NH3 (solid) | lab-measured | heat of fusion 5.6 kJ/mol
VO2 (tetragonal) | lab-measured | heat of fusion 57 kJ/mol